Reported measurements

- Li2Al17.42O27.13 (spinel type, disordered, Al2O3 solubility limit in LiAl5O8, formed near 1900 C): unit cell (measured) a = 7.909 Å
- Cs2LiLaCl6 (Fm-3m, elpasolite (cubic K2NaAlF6 type)): unit cell (measured) a = 10.724 Å
- KMg3Si3AlO10F2 (fluorphlogopite, synthetic, minor Na and OH): unit cell (measured) a = 5.308 Å, b = 9.183 Å, c = 10.139 Å
- (NH4)3TiF5O2 (Fm-3m): unit cell (measured) a = 9.231 Å
- LiNi0.5Mn1.5O4 (spinel): unit cell (measured) a = 8.168 Å
- Ho2RuB6 (powder, Y2ReB6 type): unit cell (measured) a = 9.108 Å, b = 11.467 Å, c = 3.641 Å
- Ca9.55Co0.45(PO4)6F2 (P63/m, apatite): unit cell (measured) a = 9.365 Å, c = 6.862 Å
- Ca2BeSi2O7 (P-421m, gugiaite, melilite structure): unit cell (measured) a = 7.43 Å, c = 5 Å
- DyFeO3 (orthorhombic, Pnma setting): unit cell (measured) a = 5.596 Å, b = 7.629 Å, c = 5.301 Å
- AlCo(NH4)(PO4)2 (monoclinic, first of two monoclinic forms): unit cell (measured) a = 13.404 Å, b = 13.205 Å, c = 8.935 Å
- AgYbS2 (I41md, tetragonal): unit cell (measured) a = 7.573 Å, c = 11.803 Å
- CoV2O4 (Fd-3m, cubic spinel, 298 K): unit cell (measured) a = 8.411 Å